Researchers measured Si ((111) face, maximum value for (111)) and found that its Poisson's ratio is 0.26.
Researchers measured FeS2 (pyrite, isotropic mean value for mineral) and found that its Poisson's ratio is 0.16.
When K0.5Na0.5NbO3 is measured, the Poisson's ratio is 0.27.
Researchers measured Sb (R-3m, α-As type) and found that its Poisson's ratio is 0.25.
When Cr (polycrystal, bcc) is measured, the Poisson's ratio is 0.21.
Researchers measured Pt0.798Ir0.202 (1473 K) and found that its Poisson's ratio is 0.39.
When Al (face-centered cubic) is measured, the Poisson's ratio is 0.34.
When Y3Al5O12 (garnet, laser rod material) is measured, the Poisson's ratio is 0.25.